By experiment, one obtains for Ca2Mg5Si8O22(OH)2 (tremolite, along c, 297 to 973 K) a linear thermal expansion coefficient of 5.8 10⁻⁶/K. Measurements on YAlO3 (perovskite, along a) yield a linear thermal expansion coefficient of 4.4 10⁻⁶/K.